{"formula": "Cu2Se (P2221, orthorhombic, phase coexisting with AgCuSe in Ag0.4Cu1.6Se crystal, 523 K)", "source": "experimental", "density [g/cm³]": 6.8}